| formula | density [g/cm³], measured |
|---|---|
| Ca3(PO4)2 (trigonal) | 3.14 |
| ZrSiO4 (zircon, specific gravity of natural mineral) | 4.69 |
| ZnSe (theoretical density) | 5.26 |
| FeCr2O4 (Fd-3m, spinel) | 5.085 |
| Ba(Er0.5Ta0.5)O3 (perovskite-type) | 7.988 |
| PbSO4 | 6.29 |
| NaAlSi3O8 (albite, specific gravity of mineral) | 2.62 |
| MgFe2O4 (magnesioferrite) | 4.51 |
| FeSO4(OH)(H2O)2 (Pnma, parabutlerite) | 2.55 |
| Ca3Fe4(OH)6(H2O)3(AsO4)4 (C2/c, arseniosiderite) | 3.58 |
| I (at STP) | 4.93 |
| CaSO4(H2O)2 (gypsum) | 2.305 |
| BaAl2Si2O8(H2O) (cymrite) | 3.413 |
| Ho (P63/mmc, hcp, 293 K) | 8.8 |
| ZrO2 (P21/c, baddeleyite) | 5.739 |
| ThSiO4 (thorite, 298 K) | 6.669 |
| Rh(NH3)6Cl3 (orthorhombic, 298 K) | 2.008 |
| CaH2 (orthorhombic, C29 type) | 1.9 |
| UO3 (P-3m1, UO3(I), hexagonal, calculated from X-ray cell) | 8.34 |
| Zn3(PO4)2(H2O)4 | 3.109 |
| K2S2 | 1.97 |
| PbO (yellow, orthorhombic) | 9.52 |
| FeO(OH) (Pnma, goethite) | 4.37 |
| W (Im-3m, bcc, 298 K) | 19.261 |